Measured properties

| composition | unit cell, lab-measured |
|---|---|
| Ca2Ti2O6 (Fd-3m, film, pyrochlore) | a = 9.9 Å |
| LiAlP2S6 (monoclinic) | a = 6.783 Å, b = 10.365 Å, c = 11.776 Å |
| CaCeMg2AlSi3O11F(OH) (dollaseite-(Ce), natural mineral, mixed rare earths) | a = 8.934 Å, b = 5.721 Å, c = 10.176 Å |
| ZrMo2 (Laves) | a = 7.591 Å |
| Ca2Mn2O5 (orthorhombic, oxygen-vacancy-ordered perovskite) | a = 5.432 Å, b = 10.242 Å, c = 3.742 Å |
| Mg6Cr2(CO3)(OH)16(H2O)4 (stichtite) | a = 6.19 Å, c = 46.47 Å |
| Mn4Zn3(CO3)2(OH)10 (loseyite) | b = 5.51 Å |
| Ti (Im-3m, film, bcc, nanocrystalline, initial growth stage, magnetron sputtered) | a = 3.32 Å |
| HgBa2Ca2Cu3O8 (Hg-1223) | a = 3.86 Å, c = 15.7 Å |
| Cu(NO3)2(H2O)2.5 | a = 16.454 Å, b = 4.938 Å, c = 15.963 Å |
| Sr2YSbO6 (tetragonal) | a = 8.231 Å, c = 8.216 Å |
| CuO (tenorite) | a = 4.684 Å, b = 3.42 Å, c = 5.129 Å |
| CaThF6 (LaF3 type) | a = 6.994 Å, c = 7.171 Å |
| K2BaNi(NO2)6 (cubic) | a = 10.78 Å |
| Na1.60K0.80Ca4.64Al13.52Fe0.80Si18.40O64(H2O)32.3 (gismondine) | a = 10.02 Å, b = 10.63 Å, c = 9.83 Å |
| MoCl5 (α) | a = 17.31 Å, b = 17.81 Å, c = 6.079 Å |
| CeCo0.83Si2.17 (CeNiSi2 type) | a = 4.143 Å, b = 16.505 Å, c = 4.076 Å |
| PbBi2Te2S2 (aleksite, trigonal) | a = 4.24 Å |
| Ni2P (P-62m, Fe2P type, annealed at 700 °C, in Ni-P-Sn multiphase sample) | a = 5.865 Å |
| Mg2NiH0.3 (P6222, α, Mg2Ni type) | a = 5.232 Å, c = 13.404 Å |
| PrNiO3 (orthorhombic) | a = 5.419 Å, b = 5.38 Å, c = 7.626 Å |
| Cs2CO3 | a = 6.126 Å, b = 10.277 Å, c = 8.148 Å |
| Ge3Co2O8 (ordered spinel) | a = 8.237 Å |
| TiSi2 (orthorhombic) | a = 8.263 Å |
| Na4SnS4 (tetragonal) | a = 7.837 Å, c = 6.95 Å |
| SrW0.5Zn0.5O3 (tetragonal perovskite, cell of 4 formula units) | a = 5.579 Å, c = 7.976 Å |
| LaSrAlO4 (I4/mmm, K2NiF4 type) | a = 3.756 Å, c = 12.63 Å |
| Y0.0030U0.997Be13 | a = 10.254 Å |
| Ag2O (Pn-3m, cuprite type) | a = 4.736 Å |
| Ho2Ni3B6 (298 K) | c = 3.465 Å |
| Ni46.4Mn32.3Ga21.3 (NM martensite, tetragonal cell in cubic parent axes) | a = 5.517 Å, c = 6.562 Å |
| RbBr | a = 6.868 Å |